[experimental] KCl (valence band below vacuum level): ionisation energy = 8.6 eV
[experimental] PbTe: ionisation energy = 5 eV
[experimental] Si ((111) face, (7x7) reconstructed surface, mean value): ionisation energy = 5.3 eV
[experimental] CuO (film, anodic passive layer on Cu, photoelectric threshold): ionisation energy = 4.6 eV
[experimental] KI (approximate intrinsic photoelectric threshold): ionisation energy = 7 eV